Measured properties

## PuMnO3 (perovskite, from unit-cell volume)
Experimental results
density: 9.956 g/cm³

## Pb5(SiO4)(VO4)2 (hexagonal, 293 K)
Experimental results
density: 7.02 g/cm³

## K2PdBr4 (P4/mmm)
Experimental results
density: 3.559 g/cm³

## Rh2O3 (Pbca, III, orthorhombic, X-ray density, metastable at room temperature)
Experimental results
density: 8.19 g/cm³

## Ca2MnO3.8F0.2 (I4/mmm, powder, K2NiF4 type, from measured lattice constants, 298 K)
Experimental results
density: 4.027 g/cm³

## K3Cu(CN)4
Experimental results
density: 2.03 g/cm³

## B (R-3m, α-rhombohedral, 293 K)
Experimental results
density: 2.46 g/cm³

## Se
Experimental results
density: 4.819 g/cm³

## ZrSiO4
Experimental results
density: 4.69 g/cm³

## CsZnTmSe3 (orthorhombic, X-ray density from lattice parameters, 153 K)
Experimental results
density: 5.711 g/cm³

## Ag4SnGe2S7 (monoclinic, calculated from X-ray cell, 153 K)
Experimental results
density: 4.991 g/cm³

## RbPdF3 (cubic perovskite)
Experimental results
density: 5.2 g/cm³

## N2H5Br (solid, monoclinic)
Experimental results
density: 2.3 g/cm³

## W (polycrystal, 99.9995% pure rod, sample density)
Experimental results
density: 19.265 g/cm³

## HgSe (tiemannite)
Experimental results
density: 8.266 g/cm³

## CuCl (F-43m, nantokite, specific gravity)
Experimental results
density: 4.136 g/cm³